Laboratory data

- Li1.2Al0.2Ti1.8(PO4)3 (NaSICON, for Li): activation energy of ionic conduction (measured) 0.29 eV
- NaSbO3 (cubic, cubic structure stabilized by NaF, for Na): activation energy of ionic conduction (measured) 0.35 eV
- CsI (573 to 753 K): activation energy of ionic conduction (measured) 1.2 eV
- Na3Zr2Si2PO12 (NASICON, for Na, 573 K): activation energy of ionic conduction (measured) 0.15 eV
- Li3.25Ge0.25P0.75S4 (monoclinic, for Li): activation energy of ionic conduction (measured) 0.21 eV
- Ag3SI (α, activation energy of motion, for Ag): activation energy of ionic conduction (measured) 0.08 eV
- Li0.5La0.5TiO3 (amorphous, film, PLD film, 1.2 um thick, for Li): activation energy of ionic conduction (measured) 0.28 eV
- La9GdSi6O27 (P63/m, ceramic, apatite, total conductivity including grain boundaries, from sigma*T Arrhenius fit, for O): activation energy of ionic conduction (measured) 0.87 eV
- Ce0.93Sr0.07O1.93 (for O): activation energy of ionic conduction (measured) 0.58 eV
- CuI (α, for Cu, 675 to 875 K): activation energy of ionic conduction (measured) 0.2 eV
- Li3N (polycrystal, for Li, 288 to 473 K): activation energy of ionic conduction (measured) 0.26 eV
- Li4SnS4 (thio-LISICON analogue, for Li): activation energy of ionic conduction (measured) 0.41 eV